{"formula": "Mg2SiO4 (Imma, wadsleyite, 293 to 1073 K)", "source": "experimental", "volume thermal expansion coefficient [10⁻⁶/K]": 31}
{"formula": "Mo (273 to 1073 K)", "source": "experimental", "volume thermal expansion coefficient [10⁻⁶/K]": 16.8}
{"formula": "LiBr (195 to 273 K)", "source": "experimental", "volume thermal expansion coefficient [10⁻⁶/K]": 140}
{"formula": "Mg2Al4Si5O18 (cordierite)", "source": "experimental", "volume thermal expansion coefficient [10⁻⁶/K]": 7}
{"formula": "Mg2SiO4 (Pnma, forsterite, from polynomial fit to measured V(T), 600 K)", "source": "experimental", "volume thermal expansion coefficient [10⁻⁶/K]": 33.41}
{"formula": "Al2O3 (R-3c, corundum, 300 K)", "source": "experimental", "volume thermal expansion coefficient [10⁻⁶/K]": 16.2}
{"formula": "Mn (α, three times linear coefficient, 293 K)", "source": "experimental", "volume thermal expansion coefficient [10⁻⁶/K]": 69.9}
{"formula": "SiO2 (amorphous)", "source": "experimental", "volume thermal expansion coefficient [10⁻⁶/K]": 1.6}